[experimental] SiO2 (α-tridymite, high-temperature hexagonal form, 436 K): density = 2.228 g/cm³
[experimental] Ge11Sb2Te14 (cubic, calculated from X-ray cell): density = 6.337 g/cm³
[experimental] NiSi2: density = 4.828 g/cm³
[experimental] V2PC (211 MAX phase, theoretical density from lattice parameters): density = 5.38 g/cm³
[experimental] ZnGa2O4: density = 6.15 g/cm³
[experimental] PbFe4O7 (P312, plumboferrite): density = 6.55 g/cm³
[experimental] ZnB22 (powder, 298 K): density = 2.86 g/cm³
[experimental] CuCl (γ, cubic): density = 4.136 g/cm³
[experimental] Ag (800 K): density = 10.173 g/cm³
[experimental] Se (hexagonal, 299 K): density = 4.8088 g/cm³
[experimental] NbP (β): density = 6.54 g/cm³
[experimental] Fe (Im-3m, α (bcc), 298 K): density = 7.868 g/cm³
[experimental] HF (solid, 176 K): density = 1.658 g/cm³
[experimental] PbSiO3 (alamosite): density = 6.49 g/cm³
[experimental] ZnFe2O4 (Fd-3m, franklinite): density = 5.32 g/cm³
[experimental] Cu2.47Ba6Cd0.52Sn4S16 (calculated from X-ray cell): density = 4.352 g/cm³